As measured, Ge (for Ge) is found to have an activation energy of diffusion of 288.8 kJ/mol.

As measured, Mo0.0294Ni0.9706 (polycrystal, for C, 873 to 1173 K) is found to have an activation energy of diffusion of 159.1 kJ/mol.